## Ti (Im-3m, β, for Ti, 1184.15 K)
Measured results
diffusion coefficient: 6.9e-10 cm²/s

## Si (intrinsic diffusion, for P, 1373 K)
Measured results
diffusion coefficient: 1.4e-13 cm²/s